{"formula": "Mg1.50Fe0.50SiO4 (Imma, wadsleyite, 298 K)", "source": "lab-measured", "bulk modulus [GPa]": 173}
{"formula": "Ge (polycrystal, isotropic aggregate average computed from measured single-crystal constants, 300 K)", "source": "lab-measured", "bulk modulus [GPa]": 76}
{"formula": "Fe (α, adiabatic, from single-crystal constants, 298 K)", "source": "lab-measured", "bulk modulus [GPa]": 167}
{"formula": "Ti (zero-temperature value, 0 K)", "source": "lab-measured", "bulk modulus [GPa]": 110}
{"formula": "RbCl (Fm-3m, NaCl type, mean cation polyhedral modulus, equals crystal's by symmetry)", "source": "lab-measured", "bulk modulus [GPa]": 16}
{"formula": "FeTiO3 (ilmenite, isothermal, fitted pressure derivative 8)", "source": "lab-measured", "bulk modulus [GPa]": 170}
{"formula": "SiO2 (amorphous, fused quartz)", "source": "lab-measured", "bulk modulus [GPa]": 37}
{"formula": "Ni2SiO4 (Fd-3m, ringwoodite (spinel), anhydrous, from compression, K' fixed at 4.8)", "source": "lab-measured", "bulk modulus [GPa]": 233}
{"formula": "LuFe2O4 (C2/m, powder, M1 monoclinic C2/m, B0' fixed at 4, 298 K)", "source": "lab-measured", "bulk modulus [GPa]": 132}
{"formula": "MgO (300 K)", "source": "lab-measured", "bulk modulus [GPa]": 167}
{"formula": "KCl0.618Br0.382 (Fm-3m, rock salt, adiabatic, from single-crystal constants, 298 K)", "source": "lab-measured", "bulk modulus [GPa]": 17}
{"formula": "YbS", "source": "lab-measured", "bulk modulus [GPa]": 74}
{"formula": "Tl2Ba2Ca2Cu3O10", "source": "lab-measured", "bulk modulus [GPa]": 137}
{"formula": "KCl (from single-crystal elastic constants, 623 K)", "source": "lab-measured", "bulk modulus [GPa]": 15}
{"formula": "CaF2 (cubic, from single-crystal elastic constants, 300 K)", "source": "lab-measured", "bulk modulus [GPa]": 90}
{"formula": "Be (P63/mmc, polycrystal, hcp)", "source": "lab-measured", "bulk modulus [GPa]": 126}
{"formula": "Na", "source": "lab-measured", "bulk modulus [GPa]": 5.8}
{"formula": "Ag0.9760Zn0.0240 (298 K)", "source": "lab-measured", "bulk modulus [GPa]": 101}
{"formula": "Lu2O3 (Ia-3, polycrystal, Mn2O3 type, isothermal, 96% dense, 293 K)", "source": "lab-measured", "bulk modulus [GPa]": 139}
{"formula": "Nb (Im-3m, bcc, adiabatic, 300 K)", "source": "lab-measured", "bulk modulus [GPa]": 172}
{"formula": "Re3B", "source": "lab-measured", "bulk modulus [GPa]": 409}
{"formula": "K (298 K)", "source": "lab-measured", "bulk modulus [GPa]": 3.1}
{"formula": "Al2SiO5 (P-1, powder, kyanite, isothermal, pressure derivative fixed at 4, 298 K)", "source": "lab-measured", "bulk modulus [GPa]": 183}
{"formula": "KCl (adiabatic)", "source": "lab-measured", "bulk modulus [GPa]": 18}